Measured properties

formula	static permittivity (measured)
PbMg0.0473Nb0.0947Zr0.416Ti0.442O3 (ceramic, perovskite, poled, constant stress (free), along poling direction, 298 K)	2430
LiTaO3 (along 47° from Y, rotated about X)	42.7
Ca5(PO4)3F (apatite, along c)	7.4
InAs	14.4
Al2O3 (ceramic, alumina, at 10 GHz, 298 K)	9.8
Pb(Ti0.48Zr0.52)O3 (ceramic, poled, unclamped (constant stress), in the basal plane)	1180
PbI2 (0.5 to 3 MHz, 293 K)	20.8
Ca0.6(La0.9Y0.1)0.2667TiO3 (ceramic, microwave frequency, sintered at 1350 C)	111
Ba(Gd0.5Nb0.5)O3 (ceramic, microwave frequency)	40
CsBr	6.6
RbI (Fm-3m, NaCl type)	5
PbZr0.5Ti0.5O3 (film, sol-gel film on Pt)	1200
LiNbO3 (unclamped (constant stress), along a, 298 K)	84.6
S (100 Hz to 1 kHz, along b, 298 K)	3.95
BeO (ceramic, at 1 MHz, ceramic of density 2.85 g/cm3, 298 K)	6.7
Pb0.95Sr0.05(Zr0.53Ti0.47)O3 (ceramic, eps33 at constant stress, poled ceramic, 298 K)	1002
Ag0.2In1.8Te2.8 (298 K)	16.7
Al2O3 (R-3c, ceramic, α, at 10 GHz, 99.9% pure, grain size 1-6 um, 298 K)	9.8
Al2O3 (α (sapphire), in the basal plane)	9.4
Sr0.25Ba0.75Nb2O6 (at 10 kHz, along c)	250
Na0.46K0.04Bi0.5TiO3 (rhombohedral, poled, at 1 kHz, along [110], 298 K)	567
Bi3TiNbO9 (combustion-synthesised material)	70
Ag3AsS3 (proustite, constant strain, in the basal plane)	14.5
Pb3Sc2WO9 (ceramic, perovskite, at 1 kHz, hot pressed, 298 K)	2100
La0.6Y1.4O3 (film, hexagonal, annealed at 600 °C)	26
CdSe (hexagonal, in the basal plane, 298 K)	9.29
ZrV2O7 (ceramic, above 10 MHz, ionic relaxation and grain-boundary polarisation frozen out, some porosity, 298 K)	15.8
NaNO2 (orthorhombic, small-signal, along b, 298 K)	8
Cd2Nb2O7 (ceramic, 193 K)	4500
La6ZnTi4O18 (ceramic, microwave frequency)	37.7
Pb(Mg0.3333Nb0.6667)0.5Ti0.5O3 (film, perovskite, as-deposited sputtered film, possible TiO2 interface layer, 298 K)	1300
C (Fd-3m, diamond, at 1 kHz)	5.68